Reported measurements

composition	density (measured) [g/cm³]
YAlO3 (Nd-doped)	5.35
Pb7Bi4Se13 (monoclinic, calculated from X-ray cell, 100 K)	8.06
HoAl	6.892
MgAl2O4 (Fd-3m, spinel, natural gem, from specific gravity)	3.6
Np (β, tetragonal, 585 K)	19.4
LaBr3 (Ce-doped scintillator)	5.07
K3NaFeCl6 (R-3c, rinneite)	2.348
CaCl2(H2O)6 (290 K)	1.6775
Al2Cu (body-centred tetragonal)	4.36
KFeSi2O6 (Fe-leucite, tetragonal, 298 K)	2.695
CaMg(CO3)2 (dolomite, specific gravity of mineral)	2.9
MnO (manganosite)	5.46